Q: What refractive index has been measured for KTiMn2Fe2(PO4)4(OH)3(H2O)15 (at 589 nm, matveevite, middle principal value)?
A: 1.6.

Task: give the experimental result for Ba(UO2)2(PO4)2(H2O)10 (P4/nnc, at 589 nm, uranocircite II, least principal value).
Answer: refractive index 1.6

Q: What refractive index has been measured for Be2(OH)(BO3) (Pbca, at 589 nm, hambergite, natural crystal, Madagascar, greatest principal value)?
A: 1.6.

Task: give the experimental result for BaB2O4 (at 1060 nm, along c).
Answer: refractive index 1.5

Q: What refractive index has been measured for NH4CNS (at 589 nm, greatest principal value, 298 K)?
A: 1.7.

Q: What refractive index has been measured for Nb0.67Ti0.33 (at 5000 nm, non-annealed)?
A: 11.

Task: give the experimental result for BeSO4(H2O)4 (at 752.5 nm, in the basal plane, 298 K).
Answer: refractive index 1.5

Task: give the experimental result for BaCa(CO3)2 (at 589 nm, paralstonite, along c).
Answer: refractive index 1.5

Q: What refractive index has been measured for K (film, at 253.6 nm, evaporated)?
A: 0.74.

Task: give the experimental result for Cs2Pt(NO2)4Cl2 (isomer with Cl trans to NO2, middle principal value).
Answer: refractive index 1.8

Task: give the experimental result for Na2Si2O5 (at 589 nm, α, high-temperature orthorhombic, least principal value).
Answer: refractive index 1.5

Q: What refractive index has been measured for CuGaS2 (at 2000 nm, along c)?
A: 2.5.

Task: give the experimental result for Ca4B8O15Cl2(H2O)22 (at 589 nm, hydrochlorborite, greatest principal value).
Answer: refractive index 1.5

Q: What refractive index has been measured for Fe2TiO5 (at 671 nm, pseudobrookite, lithium line, middle principal value)?
A: 2.4.

Q: What refractive index has been measured for Al2O3 (at 589 nm, corundum (sapphire), greatest principal value, 298 K)?
A: 1.8.

Q: What refractive index has been measured for CuO(UO3)(H2O)2 (at 589 nm, vandenbrandite, greatest principal value)?
A: 1.8.

Q: What refractive index has been measured for NaAl(SO4)2(H2O)12 (Pa-3, at 589 nm, cubic, H4_15 type)?
A: 1.4.

Q: What refractive index has been measured for AgGaS2 (I-42d, at 10600 nm, chalcopyrite)?
A: 2.3.

Task: give the experimental result for KFe(SO4)2(H2O) (at 589 nm, krausite, least principal value).
Answer: refractive index 1.6

Q: What refractive index has been measured for CaTiO3 (at 590 nm, orthorhombic perovskite, greatest principal value)?
A: 2.4.

Q: What refractive index has been measured for SiO2 (amorphous, at 361 nm, 298 K)?
A: 1.5.

Q: What refractive index has been measured for Na2Ru(NO2)5(H2O)2 (at 589 nm, least principal value)?
A: 1.6.

Q: What refractive index has been measured for SrAl3(PO4)2(OH)5(H2O) (R-3m, at 589 nm, goyazite, natural, Colorado, in the basal plane)?
A: 1.6.

Task: give the experimental result for SiO2 (amorphous, at 550 nm, labelled quartz, density and index of fused silica).
Answer: refractive index 1.5